[lab-measured] GaP: smallest direct gap = 2.9 eV
[lab-measured] In2S3 (β, n-type, probably forbidden transition, absorption, 300 K): smallest direct gap = 2.0 eV
[lab-measured] AlAs: smallest direct gap = 3.1 eV
[lab-measured] AlAs (F-43m, zinc blende, 300 K): smallest direct gap = 3.0 eV
[lab-measured] Bi (semimetal, gap at L point, approximate): smallest direct gap = 0.012 eV
[lab-measured] In2S3 (β, optical, 300 K): smallest direct gap = 2.0 eV
[lab-measured] AgCl: smallest direct gap = 5.2 eV
[lab-measured] AlAs (E0 critical point, 300 K): smallest direct gap = 3.0 eV
[lab-measured] GaP (Gamma-valley transition): smallest direct gap = 2.9 eV
[lab-measured] BiTeBr (absorption edge, 295 K): smallest direct gap = 0.5 eV
[lab-measured] SnSe (orthorhombic, 300 K): smallest direct gap = 1.2 eV
[lab-measured] AlAs (F-43m, zincblende, 300 K): smallest direct gap = 3.0 eV
[lab-measured] CdO (polycrystal, optical, degenerate n-type, annealed at 1000 C, Burstein shifted, photocurrent spectroscopy): smallest direct gap = 2.3 eV
[lab-measured] ReSi1.75 (film, polycrystalline film, optical): smallest direct gap = 0.4 eV
[lab-measured] SrS (Fm-3m, NaCl type, direct gap at X point, 2 K): smallest direct gap = 4.8 eV